By experiment, one obtains for Si (low doping concentration, for P) an activation energy of diffusion of 3.66 eV.